composition, source, unit cell
"RhVO4 (P42/mnm, rutile)", lab-measured, c = 2.923 Å
"Rb (Im-3m, bcc, 298 K)", lab-measured, a = 5.71 Å
"Bi2Te3 (R-3m, tetradymite-type)", lab-measured, "a = 4.39 Å, c = 30.502 Å"
SrAl2SiO3N2 (orthorhombic), lab-measured, "a = 4.92 Å, b = 7.897 Å, c = 11.349 Å"